Measured properties

compound	shear modulus (experimental) [GPa]
KF (Fm-3m, polycrystal, NaCl structure, Voigt-Reuss-Hill average of single-crystal constants, 298 K)	16.7
SrF2 (Fm-3m, fluorite)	35
Mg1.8Fe0.2SiO4 (olivine, isotropic average, 1000 K)	68.5
ThO2 (isotropic average from single-crystal elastic constants, 298 K)	97.2